Cd (P63/mmc, hcp (A3)) was studied experimentally, and its shear modulus equals 24.52 GPa.
As measured, Ca5(PO4)3OH (ceramic, hydroxyapatite, dense, sintered at atmospheric pressure) is found to have a shear modulus of 42.5 GPa.
As measured, AgCl is found to have a shear modulus of 7.1 GPa.
MgAl2O4 (Fd-3m, spinel, isotropic average, 298 K) was studied experimentally, and its shear modulus equals 108.5 GPa.
As measured, Pt (fcc) is found to have a shear modulus of 60.9 GPa.
Be (polycrystal, high-purity block) was studied experimentally, and its shear modulus equals 145 GPa.
As measured, Pb (300 K) is found to have a shear modulus of 7.3 GPa.
Mo (297 K) was studied experimentally, and its shear modulus equals 117 GPa.